Experimental results

According to lab measurements, Ho (298 K) has a Young's modulus of 67 GPa. In the laboratory, V shows a Young's modulus of 140 GPa. In the laboratory, Al2O3 (R-3c, polycrystal, α, 99.9% pure sintered fibre) shows a Young's modulus of 380 GPa. According to lab measurements, Al2O3 (α, commercial continuous fibre, >99 wt% Al2O3) has a Young's modulus of 373 GPa. According to lab measurements, ThO2 has a Young's modulus of 260 GPa. According to lab measurements, Ba (Im-3m, bcc) has a Young's modulus of 15.57 GPa. In the laboratory, Th (Fm-3m, fcc, 298 K) shows a Young's modulus of 71 GPa. In the laboratory, Bi2Te2.7Se0.3 (polycrystal, ball-milled and hot-pressed) shows a Young's modulus of 38.8 GPa. According to lab measurements, Tb has a Young's modulus of 57.4 GPa. In the laboratory, SiO2 (amorphous, bulk fused silica) shows a Young's modulus of 73 GPa. According to lab measurements, Al2O3 (ceramic, 99.5% alumina) has a Young's modulus of 400 GPa. In the laboratory, Ag (>99% pure) shows a Young's modulus of 76 GPa. In the laboratory, Ga (90 K) shows a Young's modulus of 92.6 GPa. In the laboratory, Mg (0% porosity, compression) shows a Young's modulus of 44 GPa. In the laboratory, Cu (polycrystal, random orientation) shows a Young's modulus of 128 GPa. In the laboratory, Bi (polycrystal, cast, 291 K) shows a Young's modulus of 31.9 GPa.